## Ta
Experimental results
Grüneisen parameter: 1.69